{"formula": "CuBr (zincblende, k = 0)", "source": "measured", "zone-centre TO phonon [cm⁻¹]": 128}
{"formula": "HgTe (F-43m, zincblende, 300 K)", "source": "measured", "zone-centre TO phonon [cm⁻¹]": 116}
{"formula": "NaCl (Fm-3m, film, NaCl structure, 200 K)", "source": "measured", "zone-centre TO phonon [cm⁻¹]": 172}
{"formula": "AlN (P63mc, wurtzite, A1)", "source": "measured", "zone-centre TO phonon [cm⁻¹]": 614}
{"formula": "ZnS0.015Se0.985 (Se-like (ZnSe-like) mode of two-mode mixed crystal)", "source": "measured", "zone-centre TO phonon [cm⁻¹]": 206}
{"formula": "ZnTe (F-43m, zincblende)", "source": "measured", "zone-centre TO phonon [cm⁻¹]": 178}
{"formula": "LiH (Fm-3m, NaCl type)", "source": "measured", "zone-centre TO phonon [cm⁻¹]": 590}
{"formula": "InP", "source": "measured", "zone-centre TO phonon [cm⁻¹]": 306}